{"formula": "CaF2 (at 728 nm)", "source": "lab-measured", "refractive index": 1.4}
{"formula": "NaCa3(UO2)(CO3)3(SO4)F(H2O)4 (at 589 nm, dehydrated schröckingerite, dried 4 h at 75 C, middle principal value)", "source": "lab-measured", "refractive index": 1.6}
{"formula": "InAs (298 K)", "source": "lab-measured", "refractive index": 3.5}
{"formula": "AlO(OH) (Pnma, at 589 nm, diaspore, least principal value)", "source": "lab-measured", "refractive index": 1.7}
{"formula": "NH4H2PO4 (at 1152.28 nm, in the basal plane)", "source": "lab-measured", "refractive index": 1.5}
{"formula": "Ca6Si3O11(OH)2 (at 589 nm, dellaite, greatest principal value)", "source": "lab-measured", "refractive index": 1.7}
{"formula": "NaBF4 (at 589 nm, ferrucite, middle principal value)", "source": "lab-measured", "refractive index": 1.3}
{"formula": "NiSeO4(H2O)6 (at 589 nm)", "source": "lab-measured", "refractive index": 1.5}
{"formula": "CaF2 (transparency range)", "source": "lab-measured", "refractive index": 1.4}
{"formula": "Y3Al5O12 (at 1060 nm, garnet)", "source": "lab-measured", "refractive index": 1.8}
{"formula": "Ca3Cr2Si3O12 (at 589 nm, uvarovite)", "source": "lab-measured", "refractive index": 1.9}
{"formula": "U(SO4)2(H2O)8 (at 589 nm, least principal value)", "source": "lab-measured", "refractive index": 1.5}
{"formula": "Ca4Al2O6Br2(H2O)8 (at 589 nm, in the basal plane)", "source": "lab-measured", "refractive index": 1.6}
{"formula": "LiF (at 404.66 nm, 293 K)", "source": "lab-measured", "refractive index": 1.4}
{"formula": "Cu2Pb5(SO4)3(CO3)(OH)6 (Pmn21, at 589 nm, caledonite, least principal value)", "source": "lab-measured", "refractive index": 1.8}
{"formula": "FeAl2(SO4)4(H2O)22 (at 589 nm, greatest principal value)", "source": "lab-measured", "refractive index": 1.5}
{"formula": "Na3AlF6 (film, at 550 nm, ion-beam-assisted deposition, unheated substrate)", "source": "lab-measured", "refractive index": 1.4}
{"formula": "Na6Si2O7(H2O)11 (at 589 nm, least principal value)", "source": "lab-measured", "refractive index": 1.5}
{"formula": "Al2SiO5 (Pnnm, at 589 nm, andalusite, mean of principal indices)", "source": "lab-measured", "refractive index": 1.6}
{"formula": "ZnSe (film, at 600 nm, crystalline film, substrate 30 C)", "source": "lab-measured", "refractive index": 2.6}
{"formula": "CdSe (P63mc, wurtzite, far infrared, below TO phonon (static), along c, 298 K)", "source": "lab-measured", "refractive index": 3.2}
{"formula": "(NH4)8Ce(SO4)6(H2O)5 (at 589 nm, greatest principal value)", "source": "lab-measured", "refractive index": 1.6}
{"formula": "Al2SiO5 (at 589 nm, kyanite, greatest principal value)", "source": "lab-measured", "refractive index": 1.7}
{"formula": "Ga2O3 (at 589 nm, β)", "source": "lab-measured", "refractive index": 1.9}